Values from experiment

composition, source, static permittivity
"Ba3Sr2Ta4O15 (ceramic, at 5.2 GHz)", lab-measured, 33.2
"WO3 (ceramic, pressed and sintered samples)", lab-measured, 1000
"Ba4Nd9.33Ti18O54 (ceramic, microwave frequency)", lab-measured, 82.5
"ZnO (clamped, in the basal plane, 298 K)", lab-measured, 8.33
"SiO2 (amorphous, film, 0.2 um capacitor dielectric)", lab-measured, 3.7
"SiO2 (amorphous, silica glass fibre, 99.99% pure)", lab-measured, 3.74
"Ba0.917Ca0.083TiO3 (ceramic, tetragonal perovskite, poled, clamped (constant strain), parallel to poling axis)", lab-measured, 910
ZrSiO4 (298 K), lab-measured, 11.5
"Mg2SiO4 (ceramic, at 23 GHz)", lab-measured, 6.8
"KNbO3 (orthorhombic, single-domain, at 100 kHz, along b, 298 K)", lab-measured, 1200
"Al2O3 (ceramic, 99.5% Al2O3, dense, at 10 MHz, 773 K)", lab-measured, 10.2
"Si (amorphous, hydrogenated a-Si:H)", lab-measured, 11.7